{"formula": "Mn2(CN)6(H2O)0.57", "source": "experimental", "magnetic order": "ferrimagnetic"}
{"formula": "GdCuSn (P63/mmc, CaIn2 type)", "source": "experimental", "magnetic order": "antiferromagnetic"}
{"formula": "CeRh3B2 (P6/mmm, CeCo3B2 type)", "source": "experimental", "magnetic order": "ferromagnetic"}
{"formula": "La0.7Ca0.175Sr0.125MnO3 (film)", "source": "experimental", "magnetic order": "ferromagnetic"}
{"formula": "(GaSb)0.5Mn0.5 (tetragonal, high-pressure synthesised phase)", "source": "experimental", "magnetic order": "ferromagnetic"}
{"formula": "LuMnO3 (perovskite)", "source": "experimental", "magnetic order": "antiferromagnetic"}
{"formula": "Y2.5Sm0.5Ga1.2Fe3.8O12 (Ia-3d, garnet)", "source": "experimental", "magnetic order": "ferrimagnetic"}
{"formula": "Co3V2O8 (Cmce, powder)", "source": "experimental", "magnetic order": "ferromagnetic"}
{"formula": "CoFe2O4 (ceramic, spinel, 298 K)", "source": "experimental", "magnetic order": "ferrimagnetic"}
{"formula": "Gd2IC", "source": "experimental", "magnetic order": "ferromagnetic"}
{"formula": "DyAlO3 (Pnma, orthorhombic)", "source": "experimental", "magnetic order": "antiferromagnetic"}
{"formula": "NaFeO2 (α, commensurate collinear ground state)", "source": "experimental", "magnetic order": "antiferromagnetic"}
{"formula": "NiO (Fm-3m, NaCl type)", "source": "experimental", "magnetic order": "antiferromagnetic"}
{"formula": "La1.96Y0.04CuO4 (powder)", "source": "experimental", "magnetic order": "antiferromagnetic"}
{"formula": "Ag0.33V2O5 (β)", "source": "experimental", "magnetic order": "antiferromagnetic"}
{"formula": "Ni (crystalline)", "source": "experimental", "magnetic order": "ferromagnetic"}